Experiment gives CdS (film, chemical bath deposited layer in solar cell, quantum efficiency spectrum) an optical gap of 2.48 eV.